Values from experiment

- NaF (at 436 nm): refractive index (experimental) 1.3302
- NaMnPO4 (Pnma, at 589 nm, natrophilite, greatest principal value): refractive index (experimental) 1.684
- BeAl2O4 (at 589 nm, chrysoberyl, middle principal value): refractive index (experimental) 1.748
- CuCN (at 589 nm, middle principal value): refractive index (experimental) 1.8